Values from experiment

As measured, Mg2.21Fe0.57Ca0.30Al1.80Cr0.12Si3O12 (garnet, adiabatic, 298 K) is found to have a bulk modulus of 171.2 GPa.